Reported measurements

- AlSb: refractive index (measured) 3.18